In the laboratory, K6MgO4 (P63mc, hexagonal, Mg-O(1) bonds, for Mg-O) shows a bond length of 2.03 Å.